Values from experiment

composition & method & piezoelectric coefficient e11 [C/m²] \\
\hline
La3Ga5.5Nb0.5O14 (langasite type) & experiment & -0.45 \\